formula & method & melting point [°C] \\
\hline
TiIr (Pm-3m, β, CsCl type, congruent) & experiment & 2130 \\
Mn2B (congruent) & experiment & 1580 \\
SiAs & experiment & 1083 \\
BaSO4 (barite) & experiment & 1580 \\
(XeF2)2(SbF5)3 & experiment & 86.5 \\
Yb2SiO5 & experiment & 1950 \\
Sn (white) & experiment & 227.3 \\
KMg3(AlSi3O10)F2 (fluorphlogopite) & experiment & 1397 \\